Measurements on MgSiO3 (Pbca, at 589 nm, enstatite (orthorhombic), synthetic, least principal value) yield a refractive index of 1.6.
By experiment, one obtains for Mg(ClO4)2(H2O)6 (P6/mmm, white light, in the basal plane) a refractive index of 1.5.